compound	Schottky barrier for electrons (experimental) [eV]
Si (n-type, Ti-W alloy contact, Ti content 20 or 30 at%)	0.51
InP ((110) face, n-type, chemically etched surface, with Au, 300 K)	0.5
ZnO (film, N-doped, Zn-polar, grown at 400 C, ideality factor 3.2, with Au)	0.55
GaN (chemically cleaned, air-exposed surface, with Ni)	1.4
Si (n-type, with Mg)	0.36
ZnO ((0001) face, Zn-polar, ideality factor 1.15, with Pt)	0.93
CdTe (n-type, with Pd, 300 K)	0.86
ZnO ((000-1) face, high-defect crystal, remote oxygen plasma, air-exposed, ideality factor 1.58, with Ir)	0.69